Experiments find that Sn (film, electroplated coating material) has a microindentation hardness of 0.199 GPa. Experiment gives Si (surface chemically etched in HNO3-HF at low etching rate) a microindentation hardness of 11 GPa. Experiments find that WC (hexagonal) has a microindentation hardness of 20.8 GPa. Experiment gives Se (gray) a microindentation hardness of 0.35 GPa. Experiments find that NbC (cubic face-centered) has a microindentation hardness of 20.5 GPa. Experiment gives CeB6 (load 0.3 N, 298 K) a microindentation hardness of 30.8 GPa. Experiments find that Nb3Si (hexagonal) has a microindentation hardness of 5.5 GPa. Experiments find that FeB (film, boride layer on 38Cr2MoAl steel) has a microindentation hardness of 22 GPa. Experiments find that TaC (film, polycrystalline hot-filament CVD, 8 um on Ta) has a microindentation hardness of 14.6 GPa. Experiment gives WSi2 (I4/mmm, tetragonal, load 0.5 N) a microindentation hardness of 12.5 GPa. Experiment gives TiSi2 (293 K) a microindentation hardness of 7.76 GPa. Experiments find that Ga2Te3 (F-43m, sphalerite) has a microindentation hardness of 2.37 GPa.